compound	transverse speed of sound (experimental) [km/s]
AlSb (F-43m, zincblende, TA1 mode, along [110])	2.28
Mg65Cu25Tb10 (amorphous)	2.22
KI (polarised along [1-10], along [110], 293 K)	1.89
Na0.76Ca0.24Al1.24Si2.76O8 (plagioclase, displacement along [010], along [100])	3.55
Mg1.86Fe0.14SiO4 (olivine, displacement along [100], along [001])	4.874
Ca0.75Fe4Sb12 (Im-3, polycrystal, filled skutterudite, 99% dense, hand milled and hot pressed, 298 K)	2.59
SnO2 (P42/mnm, polycrystal, rutile)	3.75
B	9
NH4H2PO4 (tetragonal, polarised along [010], along [100], 293 K)	1.83
SiO2 (P42/mnm, stishovite, 298 K)	6.898
Fe2.28Mg0.63Ca0.09Al2Si3O12 (Ia-3d, garnet, polarised along [1-10], along [110])	4.825
GaP (F-43m, zincblende, along [111])	3.46
Mg1.86Fe0.14SiO4 (olivine, displacement along [001], along [100])	4.874
PbMoO4 (Hill average from single-crystal elastic constants, 298 K)	1.876
MnSi (along [100], 6.5 K)	4.64
Pd81Si19 (amorphous)	1.775
MnP (polarised along a, along b, 296 K)	5.03
MnF2 (along [001], 4.2 K)	2.84
GaP (along [100], 298 K)	4.13
SiO2 (α-quartz, BT-cut plate, pure shear thickness mode, piezoelectrically stiffened, along normal of BT cut (rotated Y, -49.20 deg))	5.073
TiBe12	7.5
Co2TiO4 (Fd-3m, polycrystal, spinel)	3.56
InSb (along [100], 293 K)	2.29
NaBi(MoO4)2 (I41/a, scheelite type, polarised along [001], along [110])	2.154